Values from experiment

| formula | electron mobility [cm²/(V s)], experimental |
|---|---|
| CdS (bulk value) | 200 |
| GaAs (semi-insulating, undoped, Hall, 296 K) | 5300 |
| In2O3 (undoped) | 160 |
| ZnO (bulk, approximate, 298 K) | 200 |
| SiC (P63mc, 4H, n-type, low field, donor density 2e17 cm-3, drift, 298 K) | 450 |
| Si (film, 2.2e+19 carriers per cm³, n+ polycrystalline film, P-doped, solid phase crystallized, before rapid thermal anneal, Hall, 300 K) | 40 |
| Si (film, 2e+20 carriers per cm³, polycrystalline film, phosphorus-doped by diffusion, approximate value) | 30 |
| In2O3 (film, 1.6e+20 carriers per cm³, W-doped, reactive plasma deposited, Hall) | 89 |
| Ag2Se (P212121, β, orthorhombic, 300 K) | 3000 |
| Ge | 4000 |
| PtSb2 (Pa-3, pyrite, mixed-conduction range, 300 K) | 420 |
| GaN (film, 5.3e+17 carriers per cm³, n-type, Si-doped epitaxial film on sapphire, Hall) | 370 |
| Pd (Hall, 298 K) | 7.13 |
| Si (typical bulk value, 298 K) | 1300 |
| Bi2Se1.5Te1.5 (1.2e+19 carriers per cm³, n-type, zone-melted bulk, 298 K) | 230 |
| CrSi2 (P6222, C40, 298 K) | 0.27 |
| ZnO (approximate, Hall, 300 K) | 200 |
| GaAs (film, S-implanted annealed layer, sheet density 2e11 cm-2, 70 K) | 17000 |
| GaAs (1e+17 carriers per cm³) | 4500 |
| ZnO (film, heavily Ga,In-codoped (3 wt% Ga2O3, 0.25 wt% In2O3 source), 400.0 nm thick, on glass, Hall, 298 K) | 29.8 |
| TbB6 (ceramic, hot-pressed, zero porosity, single-band model, Hall, 298 K) | 12.2 |
| Ga0.47In0.53As (film, 2.5e+15 carriers per cm³, undoped n-type epitaxial layer on InP, nearly lattice matched, Hall, 300 K) | 11900 |
| Si (Fd-3m, diamond, intrinsic, 300 K) | 1450 |
| C (diamond, highest value, n-type deuterated boron-doped diamond, 300 K) | 430 |